As measured, NaMgF3 (Pnma, neighborite, calculated from X-ray cell) is found to have a density of 3.06 g/cm³.
MnO(OH) (manganite, average specific gravity of natural samples) was studied experimentally, and its density equals 4.35 g/cm³.
Mn2Hg5 (Mn2Hg5 type) was studied experimentally, and its density equals 12.85 g/cm³.
As measured, Ti2InC (211 MAX phase, theoretical density from lattice parameters) is found to have a density of 6.2 g/cm³.
As measured, Pd0.9535Rh0.0465 is found to have a density of 11.97 g/cm³.
Al57Ti22V21 (P4/mmm, polycrystal, L1_0) was studied experimentally, and its density equals 3.92 g/cm³.
Ca (Fm-3m, fcc, 293 K) was studied experimentally, and its density equals 1.51 g/cm³.
Nd (α, 293 K) was studied experimentally, and its density equals 7.007 g/cm³.